MgCl2(H2O)6 | experimental | heat of fusion 8.2 kcal/mol
Ti | experimental | heat of fusion 3.3 kcal/mol
HgCl2 | experimental | heat of fusion 4.2 kcal/mol
ReF6 (body-centred cubic) | experimental | heat of fusion 1.107 kcal/mol
Ti | experimental | heat of fusion 3.38 kcal/mol
RbCl | experimental | heat of fusion 5.67 kcal/mol
NaNO3 | experimental | heat of fusion 3.49 kcal/mol
Tb | experimental | heat of fusion 2.46 kcal/mol
Ar (solid, approximate) | experimental | heat of fusion 0.27 kcal/mol
CaCl2 | experimental | heat of fusion 6.82 kcal/mol
Hf(BH4)4 | experimental | heat of fusion 2.85 kcal/mol
NaBO2 | experimental | heat of fusion 8.66 kcal/mol
Sn | experimental | heat of fusion 1.74 kcal/mol
LiBr | experimental | heat of fusion 4.2 kcal/mol
Bi (rhombohedral) | experimental | heat of fusion 2.6 kcal/mol
KBO2 | experimental | heat of fusion 7.5 kcal/mol